Experimental results

Task: give the experimental result for InP (deep acceptor, probably Cr3+ to Cr2+ transition, optical threshold, for Cr, 6 K).
Answer: defect level above the valence band 0.93 eV

Task: give the experimental result for GaN (P63mc, wurtzite, acceptor, Ga site, first of three levels, for Zn).
Answer: defect level above the valence band 0.34 eV

Task: give the experimental result for Ge (double acceptor, first ionization, for Zn).
Answer: defect level above the valence band 0.03 eV

Q: What defect level above the valence band has been measured for LiNbO3 (acceptor, thermal activation energy for hole escape, for Li vacancy)?
A: 0.54 eV.

Q: What defect level above the valence band has been measured for C (diamond, acceptor, listed for muonic-atom analogue, for B)?
A: 0.37 eV.

Task: give the experimental result for Ge (donor, for Au).
Answer: defect level above the valence band 0.043 eV

Q: What defect level above the valence band has been measured for GaAs (donor, level of paramagnetic EL2+, for As antisite-As interstitial pair (EL2))?
A: 0.52 eV.

Task: give the experimental result for SiC (P63mc, 4H, HK0 centre, generally accepted assignment, for carbon di-interstitial).
Answer: defect level above the valence band 0.78 eV

Q: What defect level above the valence band has been measured for Si (donor, (0/+) transition, at Si(111)-SiO2 interface, for dangling bond (P_b center))?
A: 0.3 eV.

Task: give the experimental result for Si (donor, substitutional (uncertain), for Co).
Answer: defect level above the valence band 0.23 eV

Q: What defect level above the valence band has been measured for GaP (deep acceptor, p-type, thermal ionisation energy, for Fe)?
A: 0.7 eV.

Task: give the experimental result for Ge (double acceptor, doubly charged Cu2- level, for Cu).
Answer: defect level above the valence band 0.32 eV

Task: give the experimental result for GaP (F-43m, zincblende, shallow acceptor, Ga site, for Mg).
Answer: defect level above the valence band 0.0599 eV

Task: give the experimental result for Ge (double acceptor, 0/- transition, substitutional, for Zn).
Answer: defect level above the valence band 0.03 eV

Task: give the experimental result for Si (dominant recombination level, n-type, for Au).
Answer: defect level above the valence band 0.56 eV

Task: give the experimental result for GaN (one of four Zn-related levels, for Zn).
Answer: defect level above the valence band 0.57 eV

Q: What defect level above the valence band has been measured for SiC (P63mc, 6H, acceptor, thermal ionisation energy, one of two levels, for Be)?
A: 0.4 eV.

Q: What defect level above the valence band has been measured for Si (double donor (+/++), interstitial, for Mn)?
A: 0.25 eV.

Task: give the experimental result for Ge (acceptor ionization energy, for Au).
Answer: defect level above the valence band 0.15 eV

Q: What defect level above the valence band has been measured for Si (acceptor, optical ionization energy, for B, 77 K)?
A: 0.046 eV.

Task: give the experimental result for GaAs (acceptor, for Mn).
Answer: defect level above the valence band 0.11232 eV

Q: What defect level above the valence band has been measured for Si (for Fe)?
A: 0.38 eV.

Task: give the experimental result for Si (acceptor, moderate doping, for In).
Answer: defect level above the valence band 0.16 eV

Task: give the experimental result for GaAs (acceptor, neutral to singly ionized (0/-), substitutional Ga site, for Fe).
Answer: defect level above the valence band 0.52 eV

Q: What defect level above the valence band has been measured for Si (donor, assignment to isolated Co disputed, for Co)?
A: 0.21 eV.

Q: What defect level above the valence band has been measured for ZnS (film, singly charged (V_Zn-), from PL line using assumed gap 3.68 eV, for Zn vacancy, 4.7 K)?
A: 0.55 eV.

Q: What defect level above the valence band has been measured for GaAs (acceptor, 0/- transition, for Ga vacancy)?
A: 0.42 eV.

Task: give the experimental result for Si (for Mo).
Answer: defect level above the valence band 0.3 eV

Task: give the experimental result for Si (emission activation energy, for boron-vacancy pair).
Answer: defect level above the valence band 0.32 eV

Q: What defect level above the valence band has been measured for C (Fd-3m, diamond, acceptor, substitutional, for B)?
A: 0.382 eV.

Q: What defect level above the valence band has been measured for GaAs (second acceptor level, Cu2-, substitutional, for Cu)?
A: 0.44 eV.

Task: give the experimental result for GaP (acceptor, Fe3+/Fe2+ transition, approximate photoionisation threshold, for Fe, 300 K).
Answer: defect level above the valence band 0.7 eV